| composition | hole mass [m_e], lab-measured |
|---|---|
| Ge (conductivity mass, p-type, heavy holes, 4 K) | 0.3 |